Reported measurements

When MgO (extrinsic regime, crushed single crystal, for O) is measured, the activation energy of diffusion is 261 kJ/mol.